Experimental results

As measured, Nb (Im-3m, bcc, 1273 K) is found to have a linear thermal expansion coefficient of 8.53 10⁻⁶/K.
Pt (1073 K) was studied experimentally, and its linear thermal expansion coefficient equals 11 10⁻⁶/K.
ZrScMo2VO12 (Pbcn, ceramic, orthorhombic, 293 to 823 K) was studied experimentally, and its linear thermal expansion coefficient equals -2.2 10⁻⁶/K.
As measured, Th (293 to 333 K) is found to have a linear thermal expansion coefficient of 11.1 10⁻⁶/K.
GdVO4 (I41/amd, tetragonal, along a) was studied experimentally, and its linear thermal expansion coefficient equals 1.6 10⁻⁶/K.
Sc2W3O12 (intrinsic (lattice) expansion, axis average) was studied experimentally, and its linear thermal expansion coefficient equals -2.2 10⁻⁶/K.
AlN (ceramic, 223 to 298 K) was studied experimentally, and its linear thermal expansion coefficient equals 2.1 10⁻⁶/K.
NaClO3 (powder, 305 K) was studied experimentally, and its linear thermal expansion coefficient equals 38.22 10⁻⁶/K.
BeAl2O4 (chrysoberyl, Cr-doped (alexandrite), along a, 298 K) was studied experimentally, and its linear thermal expansion coefficient equals 5.9 10⁻⁶/K.
NaCrSi2O6 (ureyite, along c, 297 to 873 K) was studied experimentally, and its linear thermal expansion coefficient equals 3.9 10⁻⁶/K.
LiB3O5 (smoothed by quadratic fit in temperature, along c, 773 K) was studied experimentally, and its linear thermal expansion coefficient equals -30.9 10⁻⁶/K.
As measured, La0.18Y1.82O3 (mean from 273 K, 273 to 1000 K) is found to have a linear thermal expansion coefficient of 7.5 10⁻⁶/K.
Ni (fcc, commercial purity, 99.4% Ni, 298 K) was studied experimentally, and its linear thermal expansion coefficient equals 13.3 10⁻⁶/K.
As measured, Cr2(MoO4)3 (orthorhombic Sc2(WO4)3 type, along b, 723 to 1073 K) is found to have a linear thermal expansion coefficient of 6.293 10⁻⁶/K.
Pu (I4/mmm, polycrystal, δ', mean over phase range, on cooling) was studied experimentally, and its linear thermal expansion coefficient equals -63 10⁻⁶/K.
As measured, C (P63/mmc, graphite, in the basal plane, 298 K) is found to have a linear thermal expansion coefficient of -1 10⁻⁶/K.
As measured, GaN (P63mc, wurtzite, along a, 300 to 900 K) is found to have a linear thermal expansion coefficient of 5.59 10⁻⁶/K.
La0.7Ca0.3Cr0.85Co0.05Fe0.05Ni0.05O3 was studied experimentally, and its linear thermal expansion coefficient equals 10.8 10⁻⁶/K.
Ti (300 K) was studied experimentally, and its linear thermal expansion coefficient equals 8.7 10⁻⁶/K.
CdS (in the basal plane, 300 K) was studied experimentally, and its linear thermal expansion coefficient equals 6.5 10⁻⁶/K.
In (along c) was studied experimentally, and its linear thermal expansion coefficient equals -7.7 10⁻⁶/K.
LiB3O5 (smoothed by quadratic fit in temperature, along a, 273 K) was studied experimentally, and its linear thermal expansion coefficient equals 107.1 10⁻⁶/K.
As measured, Ag3Co(CN)6 (along a) is found to have a linear thermal expansion coefficient of 140 10⁻⁶/K.
Al2O3 (amorphous, film) was studied experimentally, and its linear thermal expansion coefficient equals 4 10⁻⁶/K.
As measured, ZrC (Fm-3m, B1 (NaCl), MC_x) is found to have a linear thermal expansion coefficient of 6.7 10⁻⁶/K.
Th (293 K) was studied experimentally, and its linear thermal expansion coefficient equals 11 10⁻⁶/K.
Al2O3 (R-3c, α, along c) was studied experimentally, and its linear thermal expansion coefficient equals 8.1 10⁻⁶/K.
Gd2Zr2O7 (Fd-3m, powder, pyrochlore, 298 to 1373 K) was studied experimentally, and its linear thermal expansion coefficient equals 11.04 10⁻⁶/K.
Os (500 K) was studied experimentally, and its linear thermal expansion coefficient equals 5.5 10⁻⁶/K.
As measured, TaSi2 (along a, 293 to 1273 K) is found to have a linear thermal expansion coefficient of 8.9 10⁻⁶/K.
As measured, PbTi0.48Zr0.52O3 (along 3, 300 K) is found to have a linear thermal expansion coefficient of 4 10⁻⁶/K.
As measured, KBr (100 K) is found to have a linear thermal expansion coefficient of 29.3 10⁻⁶/K.